Laboratory data

- Al2SiO5 (Pnma, sillimanite, adjusted within uncertainties for consistency among polymorphs, 298 K): formation enthalpy (measured) -2587.8 kJ/mol
- CaH2 (Pnma, α, PbCl2 type, 298 K): formation enthalpy (measured) -184 kJ/mol